Task: give the experimental result for U2Al3Cu7 (P6/mmm, CaCu5 type).
Answer: density 8.85 g/cm³

Q: What density has been measured for Al (Fm-3m, fcc, 293 K)?
A: 2.702 g/cm³.

Q: What density has been measured for Tc (hexagonal)?
A: 11.49 g/cm³.

Q: What density has been measured for Pb3(CO3)2(OH)2 (hydrocerussite, hexagonal, specific gravity of mineral)?
A: 6.8 g/cm³.

Task: give the experimental result for Al2SiO5 (kyanite, natural mineral, specific gravity).
Answer: density 3.6 g/cm³

Task: give the experimental result for KAlSi3O8 (amazonite (triclinic feldspar)).
Answer: density 2.56 g/cm³

Task: give the experimental result for KIO3 (P1, triclinic).
Answer: density 3.89 g/cm³

Q: What density has been measured for MgF2 (sellaite)?
A: 3.17 g/cm³.

Q: What density has been measured for Mn (face-centered tetragonal, 293 K)?
A: 7.21 g/cm³.

Q: What density has been measured for Cs (288 K)?
A: 1.8875 g/cm³.

Q: What density has been measured for AsS (realgar, mineral specific gravity)?
A: 3.48 g/cm³.

Task: give the experimental result for YbGeSe3 (triclinic).
Answer: density 4.01 g/cm³

Task: give the experimental result for Si3N4 (reinforcement filament or whisker, from specific gravity).
Answer: density 3.2 g/cm³

Task: give the experimental result for NaHS (given as specific gravity).
Answer: density 1.79 g/cm³

Task: give the experimental result for TiC (theoretical density).
Answer: density 4.94 g/cm³

Q: What density has been measured for Sm (rhombohedral, 293 K)?
A: 7.53 g/cm³.

Task: give the experimental result for Al2O3 (R-3c, corundum, given as specific gravity, 298 K).
Answer: density 4.022 g/cm³

Q: What density has been measured for Na6Ca2(Al6Si6O24)(SO4)2 (haüyne, calculated from X-ray cell, 293 K)?
A: 2.41 g/cm³.

Task: give the experimental result for NH4Al(SO4)2(H2O)12 (X-ray density, 298 K).
Answer: density 1.642 g/cm³

Task: give the experimental result for CeN (theoretical density, cubic).
Answer: density 8.09 g/cm³

Task: give the experimental result for Fe0.971Si0.029 (1.5% Si by weight).
Answer: density 7.77 g/cm³

Q: What density has been measured for NaNH2 (orthorhombic, 298 K)?
A: 1.39 g/cm³.

Task: give the experimental result for SnP (I4mm, powder, GeP type, tetragonal, high-pressure phase quenched to ambient).
Answer: density 5.68 g/cm³

Q: What density has been measured for Mg3P2 (cubic)?
A: 2.055 g/cm³.